Experimental results

Task: give the experimental result for HFeO2 (goethite).
Answer: density 4.2 g/cm³

Task: give the experimental result for SiO2 (β-cristobalite (low-temperature form)).
Answer: density 2.3 g/cm³

Q: What density has been measured for Sm3Co0.5SnS7 (hexagonal, calculated from X-ray cell)?
A: 5.3 g/cm³.

Q: What density has been measured for Sr(Ga0.5Re0.5)O3 (perovskite-type)?
A: 7.3 g/cm³.

Task: give the experimental result for P (red, printed as specific gravity, 293 K).
Answer: density 2.2 g/cm³

Task: give the experimental result for AlN (ceramic, hot pressed, typical value).
Answer: density 3.2 g/cm³

Q: What density has been measured for NH4OCN (293 K)?
A: 1.3 g/cm³.

Q: What density has been measured for Zr2Pd (amorphous, melt-spun metallic glass, nominal composition)?
A: 7.8 g/cm³.

Task: give the experimental result for CuNd3SnSe7 (hexagonal, calculated from lattice parameters).
Answer: density 6.5 g/cm³

Q: What density has been measured for Sb2O4 (297 K)?
A: 6.5 g/cm³.

Q: What density has been measured for CoO (Fm-3m, NaCl structure)?
A: 6.4 g/cm³.

Task: give the experimental result for Ti (polycrystal, 99.9% iodide titanium, 298 K).
Answer: density 4.5 g/cm³

Q: What density has been measured for Fe3O4 (magnetite, from specific gravity)?
A: 5.2 g/cm³.

Task: give the experimental result for MnFe2(PO4)2(OH)2(H2O)6 (P-1, strunzite, calculated from X-ray cell).
Answer: density 2.6 g/cm³

Task: give the experimental result for HoB12 (Fm-3m, UB12 type).
Answer: density 4.7 g/cm³

Q: What density has been measured for Cu1.80S (digenite, calculated from X-ray cell)?
A: 5.6 g/cm³.

Q: What density has been measured for SrS (cubic, theoretical density)?
A: 3.7 g/cm³.

Q: What density has been measured for Al2SiO5 (sillimanite, specific gravity, rounded)?
A: 3.2 g/cm³.

Task: give the experimental result for FeCO3 (R-3c, siderite, pure FeCO3).
Answer: density 4 g/cm³

Q: What density has been measured for ZrO2 (α, monoclinic, 293 K)?
A: 5.7 g/cm³.

Task: give the experimental result for K0.54Sn4.92Bi2.54Se9 (orthorhombic).
Answer: density 6.4 g/cm³

Q: What density has been measured for Al (commercial purity (1100))?
A: 2.7 g/cm³.

Q: What density has been measured for Fe2Si4O10(OH)2 (C2/m, ferripyrophyllite, X-ray density from cell)?
A: 3 g/cm³.

Task: give the experimental result for CaSO4 (anhydrite, specific gravity of pigment).
Answer: density 2.9 g/cm³

Q: What density has been measured for Fe0.2Ni0.8 (fcc, 298 K)?
A: 8.7 g/cm³.

Q: What density has been measured for Si3N4 (α, theoretical full density)?
A: 3.2 g/cm³.

Task: give the experimental result for Mg (873 K).
Answer: density 1.6 g/cm³

Task: give the experimental result for CaLiAl2(AlBeSi2)O10(OH)2 (bityite).
Answer: density 3 g/cm³

Q: What density has been measured for Zn (P63/mmc, hcp, 298 K)?
A: 7.1 g/cm³.

Q: What density has been measured for Cu(NO3)2(H2O)3 (C2/c, 298 K)?
A: 2.3 g/cm³.

Task: give the experimental result for CoO (Fm-3m, rock salt, X-ray density, 303 K).
Answer: density 6.4 g/cm³

Task: give the experimental result for KBF4 (orthorhombic, 293 K).
Answer: density 2.5 g/cm³